With a band gap of 2.58 eV, Rb2CdP2Se6 is a semiconductor.

RbHgSbSe3's band gap is about 1.75 eV.

With a band gap of around 0.9 eV, Rb4CuSb2Cl12 is a semiconductor.

RbSb is characterized by a band gap of 0.88 eV.